compound, source, unit cell
Pt(NH3)5Cl4(H2O), experimental, "a = 20.5 Å, c = 6.64 Å"
Nd((UO2)3(PO4)2O(OH))(H2O)6 (françoisite-(Nd)), experimental, "a = 9.298 Å, b = 15.605 Å, c = 13.668 Å"